Laboratory data

[measured] SiO2 (amorphous, fused quartz fibre, axial and radial, 373 to 398 K): linear thermal expansion coefficient = 0.54 10⁻⁶/K
[measured] SiC (ceramic, circuit-board substrate): linear thermal expansion coefficient = 3.7 10⁻⁶/K
[measured] Co (mean): linear thermal expansion coefficient = 14 10⁻⁶/K
[measured] Zn (273 to 373 K): linear thermal expansion coefficient = 29.76 10⁻⁶/K
[measured] Mn (bcc, 273 to 373 K): linear thermal expansion coefficient = 22 10⁻⁶/K
[measured] Ti (α, 293 K): linear thermal expansion coefficient = 8.41 10⁻⁶/K
[measured] LaB6 (Pm-3m, CaB6 type): linear thermal expansion coefficient = 5.75 10⁻⁶/K
[measured] SiC (ceramic, listed as ambient, may be a mean to higher temperature): linear thermal expansion coefficient = 4.5 10⁻⁶/K